[lab-measured] TaON (noble-metal-loaded photocatalyst): band gap = 2.4 eV
[lab-measured] InP: band gap = 1.36 eV